[experimental] Al(OH)3 (P-1, at 589 nm, nordstrandite, greatest principal value): refractive index = 1.602
[experimental] GaSb (near the band-gap wavelength): refractive index = 3.82
[experimental] NaBePO4 (P21/c, at 671 nm, beryllonite, Li line, middle principal value): refractive index = 1.555
[experimental] KMgV5O14(H2O)8 (P-1, at 589 nm, hummerite, mean index): refractive index = 1.81
[experimental] CaCO3 (R-3c, at 1749 nm, calcite, along c): refractive index = 1.4764
[experimental] (UO3)4(H2O)9 (at 589 nm, schoepite, greatest principal value): refractive index = 1.733
[experimental] SiO2 (at 588.997 nm, quartz, absolute index (relative to vacuum), along c, 578 K): refractive index = 1.5515
[experimental] CaAl12O19 (at 589 nm, about 3 wt% Ti, Fe, Si, Mg oxide impurities, in the basal plane): refractive index = 1.765
[experimental] Sr4NaLiNb10O30 (at 633 nm, orthorhombic, middle principal value, 298 K): refractive index = 2.3
[experimental] SrF2 (at 767.8 nm, 288 K): refractive index = 1.4351
[experimental] Zn2SiO4 (Imma, at 589 nm, beta (modified spinel), greatest principal value): refractive index = 1.77
[experimental] Be3Al2Si6O18 (at 589 nm, beryl, natural emerald, Borur, Colombia, along c): refractive index = 1.569
[experimental] Rb2Co(SO4)2(H2O)6 (at 434 nm, middle principal value): refractive index = 1.5011
[experimental] FeSO4(OH)(H2O)2 (at 589 nm, parabutlerite): refractive index = 1.663
[experimental] NaKMnSi4O10 (P-1, manaksite, white light, least principal value): refractive index = 1.54
[experimental] Ca(H2PO4)2(H2O) (at 589 nm, triclinic, least principal value): refractive index = 1.496